Measured properties

As measured, AlPO4 (powder, tridymite-like, orthorhombic) is found to have a unit cell of a = 9.64 Å, b = 8.66 Å, c = 18.28 Å. As measured, ErNi6.5B3 (cubic, 298 K) is found to have a unit cell of a = 7.74 Å. AlP (F-43m, zincblende, 300 K) was studied experimentally, and its unit cell equals a = 5.46 Å. As measured, CoCl0.167Br0.333(OH)1.5 (P-3m1, C6 (CdI2 type)) is found to have a unit cell of a = 3.28 Å, c = 5.6 Å. W20O58 (monoclinic β) was studied experimentally, and its unit cell equals a = 12.1 Å, b = 3.78 Å, c = 23.4 Å. As measured, Cu10Sn3 (hexagonal) is found to have a unit cell of a = 7.33 Å, c = 7.86 Å. Cu2As2O7(H2O)3 (triclinic) was studied experimentally, and its unit cell equals a = 6.39 Å, b = 8.11 Å, c = 15.73 Å. Rb2In1.91Ga1.09 (I4/mmm, Cs2In3 type) was studied experimentally, and its unit cell equals a = 6.47 Å, c = 16.07 Å.